Values from experiment

compound	unit cell (lab-measured)
Ba3Co2Fe24O41 (Z-type hexaferrite)	a = 5.88 Å, c = 52.3 Å
LiAl(PO4)F (amblygonite)	a = 5.06 Å, b = 5.16 Å, c = 7.08 Å
Yb2Co17 (P63/mmc, Th2Ni17 type)	a = 8.309 Å, c = 8.096 Å
Mn (Im-3m, δ, high-temperature phase)	a = 3.081 Å
Al3Zr (Pm-3m, L12 (α′, metastable))	a = 4.05 Å
Al(OH)3 (nordstrandite)	a = 8.75 Å, b = 5.07 Å, c = 10.24 Å
SrMg0.33Ta0.67O3 (perovskite, pseudocubic cell)	a = 4 Å
Cs4Pr2As4S11	a = 12.029 Å, b = 6.832 Å, c = 15.268 Å
Ni3Sn (Fm-3m, Fe3Al type (D0_3))	a = 5.98 Å
MnS (face-centred cubic)	a = 5.2 Å
ZnS (F-43m, film, zincblende, lightly Cu-doped, hydrothermal film on polycrystalline alumina)	a = 5.412 Å
MgCo2 (P63/mmc, C14)	a = 4.859 Å, c = 7.954 Å
TlMnF3 (Pm-3m, cubic perovskite, 298 K)	a = 4.251 Å
SrPt0.75P1.25 (P6/mmm, AlB2 type)	a = 4.087 Å, c = 4.432 Å
WSi2 (C20 type)	a = 3.22 Å, c = 7.9 Å
V3O5 (monoclinic)	a = 9.991 Å, b = 5.033 Å, c = 9.845 Å
PdHf2 (I4/mmm, C11b)	a = 3.251 Å, c = 11.061 Å
Ce3.5Co3Pu3.5 (P63mc, Th7Fe3 type, approximate composition, Ce-rich limit)	a = 9.359 Å, c = 5.986 Å
Tb0.4Gd0.6Al2	a = 7.88 Å
La0.65Ca0.35MnO3 (polycrystal, orthorhombic perovskite, 298 K)	a = 5.469 Å, b = 5.432 Å, c = 7.74 Å
MnO2 (ramsdellite, approximate, rounded value)	a = 4.5 Å, c = 9.3 Å
Tl2S (R3)	a = 12.22 Å, c = 18.21 Å
Rb2LiCuF6 (R-3m, 12L elpasolite, Cs2NaCrF6 type)	a = 5.844 Å, c = 28.3 Å
HoOCl	a = 3.893 Å, c = 6.602 Å
CoAl2O4 (Fd-3m, powder, spinel)	a = 8.097 Å
NiAs2 (pararammelsbergite)	a = 5.753 Å, b = 5.799 Å, c = 11.407 Å
LaRh2 (Fd-3m, C15)	a = 7.646 Å
TmBa2Cu3O6.65 (orthorhombic, as prepared under 1 atm O2)	a = 3.81 Å, b = 3.882 Å, c = 11.656 Å
YbCl2 (SrI2 type)	c = 6.7 Å
Ta (Im-3m, bcc, 293 K)	a = 3.296 Å
Ho4NiB14 (P4/mnc, 298 K)	a = 7.21 Å, c = 7.459 Å
Sn1.15S (film, herzenbergite, made at 250 C, Pbnm setting)	a = 4.324 Å, b = 11.231 Å, c = 3.984 Å